Experimental results

formula & method & formation enthalpy [kJ/mol] \\
\hline
Sn(SO4)2 (298 K) & experiment & -1640 \\